UO2MoO4(H2O)4 (at 589 nm, umohoite, middle principal value) | measured | refractive index 1.83
K8H6(SO4)7 (at 589 nm, misenite, greatest principal value) | measured | refractive index 1.487
ZnS (nominal over transparency range) | measured | refractive index 2.27
CaMn2O4 (at 589 nm, marokite, least principal value) | measured | refractive index 2.07
Cu (at 365 nm) | measured | refractive index 1.27
KCa4FSi8O20(H2O)8 (apophyllite, Tl light, optically negative sample, along c) | measured | refractive index 1.5439
Fe2O3 (293 K) | measured | refractive index 3.042
NH4H2PO4 (at 589 nm, in the basal plane, 298 K) | measured | refractive index 1.525
MgSiO3 (at 589 nm, clinoenstatite (monoclinic), synthetic, least principal value) | measured | refractive index 1.647
CdTe (in the THz range) | measured | refractive index 3.24
Sb (at 10000 nm, in the basal plane) | measured | refractive index 8.1891
Li2SO4(H2O) (at 1709 nm, middle principal value, 298 K) | measured | refractive index 1.4588
SiC (at 400 nm) | measured | refractive index 2.738
Ag (film, at 550 nm) | measured | refractive index 0.06
Ag (at 826.6 nm) | measured | refractive index 0.145
(NH4)3Nb(SO4)4 (at 589 nm, greatest principal value) | measured | refractive index 1.645
FeAl2(PO4)2(OH)2(H2O)7 (P-1, at 589 nm, vauxite, least principal value) | measured | refractive index 1.551
RbCl (at 351 nm) | measured | refractive index 1.53
HfOCl2(H2O)8 (at 589 nm, tetragonal, along c) | measured | refractive index 1.543
Sb (at 431 nm) | measured | refractive index 1.246
TiO2 (P42/mnm, at 589 nm, rutile, along c) | measured | refractive index 2.901
NiSO4(H2O)6 (at 589 nm, tetragonal, relative to air, along c) | measured | refractive index 1.4873
BaAl2Si2O8 (at 589 nm, celsian (monoclinic, ordered), middle principal value) | measured | refractive index 1.593
PbTe (film, infrared film material) | measured | refractive index 5.1
K2PtCl6 (at 589 nm, 298 K) | measured | refractive index 1.825
BaTiO3 (at 589 nm, tetragonal, along c, 298 K) | measured | refractive index 2.3831
Ca1.99Fe1.075Al1.99Si2.945O12(OH) (at 589 nm, epidote, natural, greatest principal value) | measured | refractive index 1.797
(NH4)4UO2(CO3)3 (at 589 nm, greatest principal value) | measured | refractive index 1.625
Te (at 775 nm, in the basal plane) | measured | refractive index 5.88
(NH4)2H2P2O7 (at 589 nm, α, orthorhombic, middle principal value) | measured | refractive index 1.505
Ca2SiB5O9(OH)5 (at 589 nm, howlite, California specimen, least principal value) | measured | refractive index 1.583
(N2H5)2SnF6 (at 589 nm, greatest principal value) | measured | refractive index 1.453